| composition | activation energy of diffusion [eV], measured |
|---|---|
| Ag (volume diffusion, from data at 850 C and higher, for Ag) | 2.1465 |
| Ge (vacancy-assisted, for Ge, 1073 K) | 3 |